Measured properties

- Pb2As2S5 (P21/m, dufrenoysite): density (experimental) 5.53 g/cm³
- CaCO3 (R-3c, calcite, low-Mg calcite, below 4 mol% MgCO3): density (experimental) 2.72 g/cm³
- Sm1.32Pb1.68Ge1.67Se7 (hexagonal, calculated from X-ray cell): density (experimental) 6.48 g/cm³
- Al2O3 (R-3c, corundum, printed as specific gravity): density (experimental) 3.98 g/cm³